Values from experiment

Researchers measured NaFeO2 (powder, β, 298 K) and found that its unit cell is a = 5.675 Å, b = 5.386 Å, c = 7.144 Å.

When LiCoO2 (R-3m, powder, layered α-NaFeO2 type, annealed at 800 °C) is measured, the unit cell is c = 14.027 Å.

Researchers measured BaFeO3 (tetragonal perovskite) and found that its unit cell is a = 3.98 Å, c = 4.01 Å.

Researchers measured AlF3 (rhombohedral, hexagonal axes) and found that its unit cell is a = 4.925 Å.

When Nb2C (P-3m1, Mo2C type, pseudohexagonal) is measured, the unit cell is a = 3.128 Å, c = 4.974 Å.

When TiAl3 (I4/mmm, D0_22) is measured, the unit cell is c = 8.591 Å.

Researchers measured InPO4(H2O)2 (β, monoclinic) and found that its unit cell is c = 8.883 Å.

Researchers measured K2PbNi(NO2)6 (J2_1 or related) and found that its unit cell is a = 10.57 Å.

Researchers measured Ba8Fe6Ti16O49 (P63/mcm) and found that its unit cell is a = 9.992 Å, c = 42.252 Å.

Researchers measured EuNi2P2 (I4/mmm, ThCr2Si2 type) and found that its unit cell is a = 3.938 Å, c = 9.469 Å.

Researchers measured LiAlTiO4 (Fd-3m, spinel) and found that its unit cell is a = 8.3 Å.

Researchers measured Ni12P5 (LT, as-cast multiphase sample, 0.1-0.2 at.% Sn) and found that its unit cell is c = 5.073 Å.

When Ba (Im-3m, bcc, not marked as room temperature, probably low temperature) is measured, the unit cell is a = 5 Å.

Researchers measured LaAlO3 (R-3c, rhombohedral perovskite, 298 K) and found that its unit cell is a = 5.36 Å, c = 13.11 Å.

Researchers measured Al0.5SbV0.5O4 (tetragonal) and found that its unit cell is a = 4.569 Å, c = 3.011 Å.

Researchers measured MgSb2O4 (P42/mbc) and found that its unit cell is a = 8.476 Å, c = 5.938 Å.